Reported measurements

KH2AsO4 (at 546 nm, along c) by measurement -> refractive index 1.5206
MgF2 (film, usable 120-5000 nm) by measurement -> refractive index 1.38
LiNbO3 (at 550 nm, wavelength approximate, in the basal plane) by measurement -> refractive index 2.29
SiC (at 691 nm, β) by measurement -> refractive index 2.6264